[measured] Ti (α, commercially pure): linear thermal expansion coefficient = 9.5 10⁻⁶/K
[measured] SiO2 (amorphous, fused silica, nominal value, reference material for 80-1300 K): linear thermal expansion coefficient = 0.6 10⁻⁶/K
[measured] C (Fd-3m, polycrystal, diamond, CVD diamond, approximate): linear thermal expansion coefficient = 1.5 10⁻⁶/K
[measured] Cd (P63/mmc, hcp): linear thermal expansion coefficient = 29.9 10⁻⁶/K
[measured] Si3N4 (ceramic, pressureless sintered, 293 to 1273 K): linear thermal expansion coefficient = 3.7 10⁻⁶/K
[measured] KNaCaTh(Si8O20) (tetragonal, along c, 298 K): linear thermal expansion coefficient = 8.3 10⁻⁶/K
[measured] HfV2O7 (cubic, below the transition near 120 C): linear thermal expansion coefficient = 25 10⁻⁶/K
[measured] Si3N4 (single crystal or bulk, 298 K): linear thermal expansion coefficient = 0.8 10⁻⁶/K
[measured] Y3Al5O12 (doped with 1 at.% Nd, 298 K): linear thermal expansion coefficient = 7 10⁻⁶/K
[measured] HgBr (along b, 200 K): linear thermal expansion coefficient = 42.8 10⁻⁶/K
[measured] Al (99.5% purity, dense, 293 K): linear thermal expansion coefficient = 23.6 10⁻⁶/K
[measured] BeO (ceramic, 298 to 1773 K): linear thermal expansion coefficient = 10 10⁻⁶/K
[measured] LiNbO3 (approximate mean value, along c, 297 to 873 K): linear thermal expansion coefficient = 2 10⁻⁶/K
[measured] KNaCaTh(Si8O20) (tetragonal, along a, 1173 K): linear thermal expansion coefficient = 5.7 10⁻⁶/K
[measured] Pd (8 K): linear thermal expansion coefficient = 0.052 10⁻⁶/K
[measured] AgGaS2 (along c, 298 to 773 K): linear thermal expansion coefficient = -15.2 10⁻⁶/K
[measured] Sn (β, in the basal plane, 100 K): linear thermal expansion coefficient = 11.8 10⁻⁶/K
[measured] FeAl2O4 (hercynite): linear thermal expansion coefficient = 10.3 10⁻⁶/K
[measured] Mg (polycrystal, 83 to 293 K): linear thermal expansion coefficient = 21.3 10⁻⁶/K
[measured] Gd (along c, 310 K): linear thermal expansion coefficient = -5 10⁻⁶/K
[measured] U (α, orthorhombic, along [001], 298 to 398 K): linear thermal expansion coefficient = 23.2 10⁻⁶/K
[measured] KTaO3 (Pm-3m, cubic perovskite): linear thermal expansion coefficient = 6.7 10⁻⁶/K
[measured] Sn (I41/amd, β, along c, 273 K): linear thermal expansion coefficient = 28.4 10⁻⁶/K
[measured] CoF2 (P42/mnm, rutile, in the basal plane, 803 K): linear thermal expansion coefficient = 15.8 10⁻⁶/K
[measured] Cr2O3 (R-3c, corundum): linear thermal expansion coefficient = 7.5 10⁻⁶/K
[measured] C (graphite, typical value, along c): linear thermal expansion coefficient = 27 10⁻⁶/K
[measured] Ni (polycrystal, fcc, 99.97% min purity commercial nickel, 294 to 1144 K): linear thermal expansion coefficient = 16.6 10⁻⁶/K
[measured] SrI2 (SrI2-I orthorhombic, along b): linear thermal expansion coefficient = 21.64 10⁻⁶/K
[measured] WO3 (P4/nmm, tetragonal, along c, 1043 to 1223 K): linear thermal expansion coefficient = 7.1 10⁻⁶/K
[measured] Ta (300 to 2673 K): linear thermal expansion coefficient = 7.8 10⁻⁶/K
[measured] NiAl (Pm-3m, B2 (CsCl type)): linear thermal expansion coefficient = 13.2 10⁻⁶/K
[measured] Sr5(PO4)3F (hexagonal, along a): linear thermal expansion coefficient = 9.5 10⁻⁶/K